Reported measurements

Tb (P63/mmc, hP2-Mg type, to hR9-Sm type, 298 K) | experimental | transition pressure 3 GPa
Bi (rhombohedral, to base-centred monoclinic, 298 K) | experimental | transition pressure 2.5 GPa
Tb (R-3m, hR9-Sm type, to hP4-La type, 298 K) | experimental | transition pressure 10 GPa
Sn (I41/amd, β-Sn (white), to γ-Sn, In structure) | experimental | transition pressure 9 GPa
TeO2 (tetragonal, to orthorhombic (222) structure, ferroelastic transition) | experimental | transition pressure 0.9 GPa
NaMgF3 (perovskite (neighborite), to post-perovskite) | experimental | transition pressure 27 GPa
Ga (oC104, to hR6, 298 K) | experimental | transition pressure 10 GPa
FeS (tetragonal, to orthorhombic, transformation complete, hexagonal phase also present before) | experimental | transition pressure 7.4 GPa
Ba24Si100 (Type III clathrate, approximate; to volume-collapsed disordered structure, second of two transitions) | experimental | transition pressure 23 GPa
Na2CsC60 (Pa-3, powder, primitive cubic, to monoclinic polymer, onset, coexists to 1.05 GPa, 298 K) | experimental | transition pressure 0.74 GPa
Sm (hP3, to mS4) | experimental | transition pressure 105 GPa
Nd2O3 (P-3m1, A-type hexagonal, to monoclinic P21/m structure, approximate, 298 K) | experimental | transition pressure 27 GPa
Rb (to Rb-VI, 300 K) | experimental | transition pressure 48 GPa
K (Im-3m, bcc, to fcc, 298 K) | experimental | transition pressure 12 GPa
CdTe (ZnS type, to NaCl or NiAs type, coordination 4 to 6) | experimental | transition pressure 3.4 GPa
AlAs (ZnS type, to NaCl or NiAs type, coordination 4 to 6) | experimental | transition pressure 7 GPa